{"formula": "Cu", "source": "measured", "vacancy formation energy [eV]": 1.2}